MnCoSi0.98P0.02 (Pnma, TiNiSi type, shortest Mn-Mn distance, for Mn-Mn, 298 K) | experimental | bond length 3.072 Å